## Ca(Tb0.5Nb0.5)O3 (ceramic, perovskite, microwave frequency)
Experimental results
static permittivity: 27

## LiNbO3 (high frequency (radio frequency or higher), in the basal plane)
Experimental results
static permittivity: 43

## KTiOAsO4 (orthorhombic, eps22, unclamped, along b)
Experimental results
static permittivity: 12

## Dy(Ti0.5W0.5)O4 (ceramic, at 6.6 GHz)
Experimental results
static permittivity: 20

## Al2O3 (ceramic, alumina insulator ceramic, at 1 MHz)
Experimental results
static permittivity: 9

## HfO2 (amorphous, film, approximate)
Experimental results
static permittivity: 18

## BiFeO3 (approximate, at GHz frequencies, 298 K)
Experimental results
static permittivity: 30

## LiH3(SeO3)2 (along a, 298 K)
Experimental results
static permittivity: 29